Measured properties

## AgCd (cubic)
Lab-measured results
unit cell: a = 3.34 Å

## GaAs (unstrained)
Lab-measured results
unit cell: a = 5.65 Å

## Zr0.5Ti0.5Fe1.6Al0.4 (P63/mmc, C14 Laves)
Lab-measured results
unit cell: a = 4.967 Å, c = 8.085 Å

## SrO
Lab-measured results
unit cell: a = 5.16 Å

## PbFe3H(AsO4)2(OH)6 (R-3m, segnitite)
Lab-measured results
unit cell: a = 7.359 Å, c = 17.113 Å

## PuC (Fm-3m, B1)
Lab-measured results
unit cell: a = 4.973 Å

## Na2S (orthorhombic, high-temperature form, approximate, obtained at high temperature)
Lab-measured results
unit cell: a = 15.94 Å, b = 16 Å, c = 16.18 Å

## Li7Sn2 (Ge2Li7 type)
Lab-measured results
unit cell: a = 9.8 Å, b = 13.8 Å, c = 4.75 Å

## Ca9CdF2(PO4)6 (P63/m, H5_7 type)
Lab-measured results
unit cell: a = 9.38 Å, c = 6.89 Å

## BaAl2Si2O8 (low-hexagonal (pseudo-hexagonal, orthorhombic cell), 298 K)
Lab-measured results
unit cell: a = 5.29 Å, b = 9.17 Å

## PbO (red tetragonal)
Lab-measured results
unit cell: c = 5.023 Å

## NbC0.83 (Fm-3m, disordered cubic)
Lab-measured results
unit cell: a = 4.458 Å

## PtSe2 (P-3m1, CdI2 type, 776 K)
Lab-measured results
unit cell: a = 3.738 Å, c = 5.123 Å

## Pt(NH3)4Cl2(H2O) (H4_9 type)
Lab-measured results
unit cell: a = 10.42 Å, c = 4.2 Å

## (NH4)(VO)(PO4)(H2O)
Lab-measured results
unit cell: a = 6.776 Å, b = 4.915 Å, c = 8.454 Å

## TaS2 (R3m, 6R)
Lab-measured results
unit cell: c = 35.94 Å